Measured properties

composition	Curie-Weiss temperature (measured) [K]
UGa2	133
NpN (Fm-3m, NaCl type)	100
CrSb (P63/mmc, NiAs type)	-625
NdN	24
Gd0.5Er0.5Cr0.7Mn0.3O3 (high-temperature paramagnetic region, 100 Oe)	-24.39
FeCl3 (perpendicular component)	-20
LaMn0.8Na0.2O3 (powder)	130
DyAl1.80Ni0.20	66
EuCo2Ge2	-19
Yb0.89Fe4Sb12 (filled skutterudite)	31.9
TlMnCl3	-259
USnPt (F-43m, MgAgAs type)	-100